## Cr2O5
Experimental results
Néel temperature: 100 K

## MnBr2(H2O)4
Experimental results
Néel temperature: 2.13 K